Values from experiment

composition & method & activation energy of diffusion [kJ/mol] \\
\hline
V0.995Zr0.005 (polycrystal, for Zr, 1578 to 1888 K) & experiment & 373 \\
Cu0.75Sb0.25 (polycrystal, β, for Cu, 793 to 903 K) & experiment & 30.4 \\
Mo (bcc, for Mo) & experiment & 461 \\
Mo (for Nb, 1973 to 2373 K) & experiment & 379 \\
Si (for Al) & experiment & 334 \\
Ag (for Mn, 883 to 1212 K) & experiment & 196 \\
TiC (for W) & experiment & 481.8 \\
Co (ferromagnetic range, for Zn, 1081 to 1393 K) & experiment & 266.7 \\
Fe (for Ag, 1021 to 1161 K) & experiment & 288.9 \\
W (volume diffusion, for Th) & experiment & 500 \\
Al (for H) & experiment & 53.163 \\
Pr (polycrystal, α, for Cu, 926 to 1059 K) & experiment & 75.8 \\
Co0.772Ti0.228 (polycrystal, Co3Ti, for Co, 1074 to 1323 K) & experiment & 188 \\
Nb (Im-3m, bcc, for C) & experiment & 138.1 \\
CaO (for Ca) & experiment & 322 \\
Nb (for O) & experiment & 115.56 \\
Ni52.0Al48.0 (Pm-3m, B2, for In) & experiment & 322 \\
Fe0.869Cr0.131 (for Cr, 1173 to 1673 K) & experiment & 230.7 \\
Co0.543Ga0.457 (polycrystal, for Ga, 1250 to 1340 K) & experiment & 307.8 \\
Cu (Fm-3m, fcc, for Cu) & experiment & 196 \\
SiO2 (quartz, for O) & experiment & 284 \\
Fe (Im-3m, bcc, for C) & experiment & 76 \\
Ta (polycrystal, for U, 1873 to 2243 K) & experiment & 353.4 \\
Ni (for As, 1239 to 1634 K) & experiment & 251.8 \\